- UCo0.5Sb2: magnetic order (measured) ferromagnetic
- Fe3O4 (lodestone (magnetite)): magnetic order (measured) ferrimagnetic
- Co(NH4)2(SO4)2(H2O)6: magnetic order (measured) antiferromagnetic
- NdOs4As12: magnetic order (measured) ferromagnetic
- Ba3Co1.5Fe24.5O41 (Z-type hexagonal ferrite): magnetic order (measured) ferrimagnetic
- MnBr2 (ferromagnetic Mn layers coupled antiferromagnetically, zero applied field): magnetic order (measured) antiferromagnetic
- MnV2O4 (spinel, non-coplanar, tetragonal phase on cooling): magnetic order (measured) ferrimagnetic
- La0.5Pr0.5(Fe0.88Si0.12)13 (Fm-3c, polycrystal, NaZn13 type): magnetic order (measured) ferromagnetic
- LiCrO2 (R-3m, ordered rock salt, 120° spin structure): magnetic order (measured) antiferromagnetic
- YBa2Cu3O6.1 (powder, tetragonal, ordering of Cu2 ions in copper-oxygen planes): magnetic order (measured) antiferromagnetic
- Tb2S3 (Pnma, α): magnetic order (measured) antiferromagnetic
- FePt (P4/mmm, L1_0, atomically ordered): magnetic order (measured) ferromagnetic
- Fe7Si8O22(OH)2 (grunerite, amphibole): magnetic order (measured) antiferromagnetic
- MnCl2 (in zero magnetic field): magnetic order (measured) antiferromagnetic
- Ca2CrReO6 (B-site ordered perovskite): magnetic order (measured) ferrimagnetic
- FeTe (bicollinear, with monoclinic distortion): magnetic order (measured) antiferromagnetic